Reported measurements

Li0.12Na0.88TaO3 (Pnma, ceramic, orthorhombic Pbnm, conventional ceramic, 25-30 mN load) | measured | scratch (sclerometry) hardness 5.34 GPa